Experimental results

compound	exciton binding energy (measured) [eV]
C (Fd-3m, diamond, indirect exciton, 100 K)	0.08
Ge (1S3/2 (L4+L5) state)	0.00418
ZrS3 (ZrSe3 type, direct exciton, E perpendicular to b)	0.12
AgCl (direct exciton, from absorption line-shape analysis, 4.2 K)	0.33
GaAs (approximate, rounded value)	0.004
RbI (10 K)	0.58
ZnO (P63mc, wurtzite, A exciton, 4.2 K)	0.0609
WS2 (monolayer, 2H, exfoliated on SiO2)	0.32